compound, source, band gap [eV]
"InSb (zincblende, 300 K)", measured, 0.2